Values from experiment

When SiC (P63mc, 6H, donor, thermal ionisation energy, one of several inequivalent sites, for N) is measured, the defect level below the conduction band is 0.085 eV.
Researchers measured Ge (electron trap in n-type, reported donor assignment questioned, for Pt) and found that its defect level below the conduction band is 0.17 eV.
When ZnSe (acceptor, Cu on Zn site, singly negative to neutral, for Cu) is measured, the defect level below the conduction band is 1.98 eV.
Researchers measured Ge (donor, for Sb, 50 to 200 K) and found that its defect level below the conduction band is 0.0097 eV.
When ZnS (Co2+ 4A2 ground state, Zn site; literature values disagree, for Co) is measured, the defect level below the conduction band is 2.5 eV.
When GaAs (d4/d3 transition, Gibbs free energy, emission data extrapolated to 300 K, for Cr, 300 K) is measured, the defect level below the conduction band is 0.672 eV.
When Si (acceptor, (-/0), for divacancy) is measured, the defect level below the conduction band is 0.43 eV.
Researchers measured Si (substitutional double donor, first ionization (0/+), for Se) and found that its defect level below the conduction band is 0.31 eV.
Researchers measured Si (donor 0/+, interstitial, for V) and found that its defect level below the conduction band is 0.45 eV.
When Si (acceptor, 0/- transition, hydrogenated Ag-doped p-Si, for Ag-H complex (AgH1)) is measured, the defect level below the conduction band is 0.45 eV.
When Si (double donor, singly ionised Te+, substitutional, epitaxially doped, for Te) is measured, the defect level below the conduction band is 0.4112 eV.
Researchers measured Si (interstitial, E2 level, for V) and found that its defect level below the conduction band is 0.48 eV.